What is the band gap of CdS (wurtzite)? It is 2.42 eV.

For ZnDy2S4, the band gap is 3.1 eV.